Values from experiment

Measurements on Mg2Al4Si5O18 (cordierite (hexagonal), along c, 298 to 873 K) yield a linear thermal expansion coefficient of -1.8 10⁻⁶/K.